Reported measurements

- (NH4)2PdCl4 (at 589 nm, along c): refractive index (measured) 1.5